Measured properties

Pb4Cu4Cl8(OH)8(H2O) (I4/mmm, cumengeite, 298 K) was studied experimentally, and its density equals 4.67 g/cm³.

As measured, HgI2 (β, rhombic, yellow, 293 K) is found to have a density of 6.09 g/cm³.

YLiF4 (tetragonal, Nd-doped laser crystal) was studied experimentally, and its density equals 3.99 g/cm³.

As measured, Cu (worked pure copper, 1273 K) is found to have a density of 8.47 g/cm³.

As measured, Sm3O4Br is found to have a density of 6.64 g/cm³.

As measured, CsI (Pm-3m, CsCl structure, X-ray density, 298 K) is found to have a density of 4.509 g/cm³.

As measured, Ca5(PO4)3F (P63/m, fluorapatite, 298 K) is found to have a density of 3.2007 g/cm³.

As measured, Ru (hexagonal, 291 K) is found to have a density of 12.43 g/cm³.

As measured, PdSb2 (Pa-3, pyrite, 298 K) is found to have a density of 8.625 g/cm³.

As measured, P2O4 (orthorhombic, 296 K) is found to have a density of 2.54 g/cm³.

As measured, MgTiO3 (synthetic crystals, specific gravity) is found to have a density of 3.91 g/cm³.

Ag (fcc, 293 K) was studied experimentally, and its density equals 10.5 g/cm³.

Y2O3 (theoretical density) was studied experimentally, and its density equals 5.01 g/cm³.

LiFePO4 (triphylite) was studied experimentally, and its density equals 3.58 g/cm³.

Fe (Armco iron, 298 K) was studied experimentally, and its density equals 7.87 g/cm³.

B (crystalline, 298 K) was studied experimentally, and its density equals 2.31 g/cm³.

PbTe (Fm-3m, galenite, solid at the melting point, 1190 K) was studied experimentally, and its density equals 7.69 g/cm³.

As measured, AgYTe2 (trigonal, CuScS2 type) is found to have a density of 6.6 g/cm³.

As measured, CaUO4 is found to have a density of 7.45 g/cm³.

Ta2N (300 K) was studied experimentally, and its density equals 15.42 g/cm³.

SiO2 (high cristobalite, high-temperature form) was studied experimentally, and its density equals 2.2 g/cm³.

UO3(H2O) (Pbca, β) was studied experimentally, and its density equals 5.67 g/cm³.

As measured, Cs (Im-3m, bcc, given as specific gravity, 273 K) is found to have a density of 1.903 g/cm³.

Ca3Si6O15(H2O)8 (nekoite) was studied experimentally, and its density equals 2.21 g/cm³.

Zr0.8007Yb0.1993O1.90035 (Fm-3m, fluorite) was studied experimentally, and its density equals 6.765 g/cm³.

As measured, PdBi (sobolevskite) is found to have a density of 11.88 g/cm³.

ZrC (cubic face-centered) was studied experimentally, and its density equals 6.6 g/cm³.

As measured, Au2Bi (maldonite) is found to have a density of 15.46 g/cm³.

Cr2O3 (298 K) was studied experimentally, and its density equals 5.22 g/cm³.

YbCl3(H2O)6 was studied experimentally, and its density equals 2.58 g/cm³.

As measured, Sn2P2Se6 (calculated from X-ray cell) is found to have a density of 5.056 g/cm³.

NiAs (P63/mmc, nickeline, specific gravity of mineral) was studied experimentally, and its density equals 7.8 g/cm³.